{"formula": "EuCu2 (for Eu)", "source": "measured", "effective paramagnetic moment [μB]": 7.4}
{"formula": "SrFe4As12 (Im-3, filled skutterudite, for Fe)", "source": "measured", "effective paramagnetic moment [μB]": 1.36}
{"formula": "UPt5 (for U)", "source": "measured", "effective paramagnetic moment [μB]": 2.7}
{"formula": "BaIrO3 (for Ir)", "source": "measured", "effective paramagnetic moment [μB]": 0.13}
{"formula": "Np(NpO2)2(SeO3)3 (average over Np(V) and Np(IV) sites, Curie-Weiss fit, for Np)", "source": "measured", "effective paramagnetic moment [μB]": 2.3}
{"formula": "ErAl (for Er)", "source": "measured", "effective paramagnetic moment [μB]": 10.05}
{"formula": "KMnBr3 (Pnma, NH4CdCl3 type, for Mn, 293 K)", "source": "measured", "effective paramagnetic moment [μB]": 5.67}
{"formula": "NpCl3 (P63/m, LaCl3 type, for Np)", "source": "measured", "effective paramagnetic moment [μB]": 2.8}
{"formula": "TbS (Fm-3m, NaCl type, for Tb)", "source": "measured", "effective paramagnetic moment [μB]": 9.63}
{"formula": "La1.85Sr0.15Cu0.925Ni0.075O4 (tetragonal, fit 15-300 K with temperature-independent term, for Ni)", "source": "measured", "effective paramagnetic moment [μB]": 0.74}
{"formula": "PrIr2Zn19Ga (Fd-3m, CeCr2Al20 type, Curie-Weiss fit above 20 K, 0.1 T, for Pr)", "source": "measured", "effective paramagnetic moment [μB]": 3.66}
{"formula": "MnF2 (for Mn, 76 to 300 K)", "source": "measured", "effective paramagnetic moment [μB]": 5.98}
{"formula": "U2.9Ni3Sn3.9 (I-43d, Y3Au3Sb4 type, modified Curie-Weiss fit above 25 K, for U)", "source": "measured", "effective paramagnetic moment [μB]": 2}
{"formula": "MnSO4 (for Mn)", "source": "measured", "effective paramagnetic moment [μB]": 5.87}
{"formula": "PuRh3 (Pm-3m, polycrystal, AuCu3 type, Curie-Weiss fit with temperature-independent term, for Pu)", "source": "measured", "effective paramagnetic moment [μB]": 1}
{"formula": "FeCl2(H2O)4 (from Curie constant, for Fe)", "source": "measured", "effective paramagnetic moment [μB]": 5.18}
{"formula": "CrCl3 (Curie-Weiss fit above about 100 K, for Cr)", "source": "measured", "effective paramagnetic moment [μB]": 3.9}
{"formula": "TmSb (Fm-3m, NaCl type, for Tm)", "source": "measured", "effective paramagnetic moment [μB]": 7.6}
{"formula": "K2VF6 (for V)", "source": "measured", "effective paramagnetic moment [μB]": 2.01}
{"formula": "CoGa0.75Al1.25O4 (Fd-3m, spinel, quenched from 1073 K, for Co)", "source": "measured", "effective paramagnetic moment [μB]": 4.78}
{"formula": "C6Eu (stage-1 graphite intercalation compound, for Eu, along c)", "source": "measured", "effective paramagnetic moment [μB]": 6.7}
{"formula": "K2WCl6 (for W, 298 K)", "source": "measured", "effective paramagnetic moment [μB]": 1.43}
{"formula": "Ce2(SO4)3(H2O)8 (from room-temperature susceptibility, Curie law without Weiss constant, for Ce, 298 K)", "source": "measured", "effective paramagnetic moment [μB]": 2.39}
{"formula": "AmO2 (apparent value at this temperature, approximate, for Am, 298 K)", "source": "measured", "effective paramagnetic moment [μB]": 1.4}